[experimental] Fe0.84Cr0.16 (Im-3m, ferrite (bcc)): Curie temperature = 975 K